Reported measurements

formula, source, core-level binding energy [eV]
"Rh (3d5/2, for Rh)", experimental, 307
"MoSe2 (film, 3d3/2, sputtered at room temperature, for Mo)", experimental, 232.3
"YBa2Cu3O7 (orthorhombic, 3d5/2, for Ba)", experimental, 778
"Bi2MoO6 (powder, orthorhombic, 3d3/2, for Mo)", experimental, 235.73
"Li2SiO3 (1s, crystalline, for Li)", experimental, 55.2
"K3Fe(CN)6 (3p, for Fe)", experimental, 55
"Au (4d5/2 (N5), for Au)", experimental, 334
"PrFeO3 (powder, cubic perovskite, 2p1/2, for Fe)", experimental, 723.6
"Al (2p, for Al)", experimental, 72.85
"CuFeO2 (R-3m, powder, delafossite, 2p1/2, for Cu, 298 K)", experimental, 952
"(In0.95Fe0.05)2O3 (film, 2p3/2, film grown at high oxygen pressure, mainly Fe3+, for Fe)", experimental, 711
"YBa2Cu3O7 (orthorhombic, 2p3/2, Cu2+ d9L^-1 component, for Cu, 300 K)", experimental, 934.3
"NaBr (2p, relative to vacuum, charging corrected, for Na)", experimental, 35.3
"SnS2 (2p3/2, for S)", experimental, 161.45
"K (2p3/2, for K)", experimental, 294.7
"Al2O3 (2p, referenced to adventitious C 1s at 284.9 eV, for Al)", experimental, 74.1
"Ca2GaTaO6 (powder, 2p1/2, 0.03 Sm3+ doped, C 1s at 284.6 eV, for Ca)", experimental, 350.76
"Ti (L1 (2s), for Ti)", experimental, 563.7
"NaN3 (1s, terminal N atoms of azide, for N)", experimental, 399.3
"Zr (3d3/2, for Zr)", experimental, 181
"Ru (3s (M1), relative to Fermi level, for Ru)", experimental, 585
"CrOOH (O 1s, average of database entries, for O)", experimental, 531.2
"Sb2Te3 (film, Sb 3d, higher-energy peak of doublet, Te/Sb2Te3 film, for Sb)", experimental, 538.2
"Na2Al2O4 (1s, C 1s at 284.8 eV, for O)", experimental, 530.3